In the laboratory, Al6Si2O13 (at 589 nm, mullite, natural, minor Ti and Fe, greatest principal value) shows a refractive index of 1.7.
According to lab measurements, K6Ce4(SO4)9(H2O)8 (C2/c, at 591 nm, monoclinic, greatest principal value, 298 K) has a refractive index of 1.6.
According to lab measurements, Li3PO4 (Pmn21, at 589 nm, lithiophosphate, middle principal value) has a refractive index of 1.6.
According to lab measurements, BeAl2O4 (at 589 nm, chrysoberyl, second yellow gem, middle principal value) has a refractive index of 1.7.